- Au (Hill average from single-crystal moduli, 298 K): shear modulus (measured) 28 GPa
- Si (Fd-3m, diamond, on (111) plane, derived from elastic constants, along in (111) plane): shear modulus (measured) 62 GPa
- Ti3SiC2 (ceramic): shear modulus (measured) 134 GPa
- C (diamond, unrelaxed, resolved on {111}<110> slip system): shear modulus (measured) 511 GPa